Values from experiment

Fe0.923Si0.077 (4 mass% Si) | measured | Curie temperature 1008 K
Pd0.9985Fe0.0015 | measured | Curie temperature 2.12 K
Fe (film, 2.5 monolayers thick on Au(100)) | measured | Curie temperature 521 K
La0.7Ca0.24Sr0.06MnO3 | measured | Curie temperature 270 K
HoP | measured | Curie temperature 5.5 K
La0.57Nd0.1Sr0.33Mn0.95Sn0.05O3 | measured | Curie temperature 282 K
UCoGe (Pnma, TiNiSi type, annealed, RRR 30) | measured | Curie temperature 2.8 K
Gd1.1Fe9.5Cr2.5 (I4/mmm, polycrystal, ThMn12 type, nominal composition, dominant phase) | measured | Curie temperature 608 K